Laboratory data

## Mo (sublimation energy)
Lab-measured results
cohesive energy: 6.8 eV per atom

## NbH2
Lab-measured results
cohesive energy: 4.13 eV per atom

## Ag
Lab-measured results
cohesive energy: 2.98 eV per atom

## Zr (α (hcp))
Lab-measured results
cohesive energy: 6.25 eV per atom

## Eu (standard sublimation enthalpy)
Lab-measured results
cohesive energy: 1.85 eV per atom

## NaCl (relative to neutral atoms, from experimental lattice energy, ionisation energy and electron affinity)
Lab-measured results
cohesive energy: 3.2 eV per atom

## N (solid, 0 K)
Lab-measured results
cohesive energy: 4.91 eV per atom

## Cu (corrected to 0 K, 0 K)
Lab-measured results
cohesive energy: 3.48 eV per atom

## BeO
Lab-measured results
cohesive energy: 6.12 eV per atom

## Zn (standard sublimation enthalpy)
Lab-measured results
cohesive energy: 1.35 eV per atom

## Al9Co2 (monoclinic, derived from measured formation enthalpy and elemental cohesive energies)
Lab-measured results
cohesive energy: 3.88 eV per atom

## Ga (sublimation energy)
Lab-measured results
cohesive energy: 2.9 eV per atom

## BaF2
Lab-measured results
cohesive energy: 5.31 eV per atom

## Hg (solid, at melting point)
Lab-measured results
cohesive energy: 0.694 eV per atom

## MgBr2
Lab-measured results
cohesive energy: 3.12 eV per atom

## IrBr3
Lab-measured results
cohesive energy: 3.06 eV per atom